## As (R-3m, arsenic structure, 299 K)
Measured results
unit cell: a = 3.76 Å, c = 10.555 Å